Reported measurements

formula, source, work function [eV]
ThO2, lab-measured, 2.71
"LaB6 (effective, with Richardson constant 29 A/cm2/K2)", lab-measured, 2.66
Ho, lab-measured, 3.1
V2O3 (average for clean surface), lab-measured, 4.9
"V (mean of literature values, surface cleanliness less certain)", lab-measured, 4.11
"Pt (Richardson plot value, temperature dependence neglected)", lab-measured, 5.32
Cu (outgassed surface), lab-measured, 4.38
"Si ((311) face, 3x2 reconstructed surface, p-type)", lab-measured, 4.65
Co ((0001) face), lab-measured, 5.2
NbSi2 (298 K), lab-measured, 4.18
"Nb (polycrystal, from positive/negative ion current ratio, 2025 K)", lab-measured, 3.82
Cr, lab-measured, 4.5
"Ba3Gd4O9 (thermionic, 1300 K)", lab-measured, 2.4
"Rb (W0 in W = W0 + alpha T, extrapolated to 0 K)", lab-measured, 2.15
Cd, lab-measured, 3.92
"Cu (Fm-3m, (111) face, fcc)", lab-measured, 4.89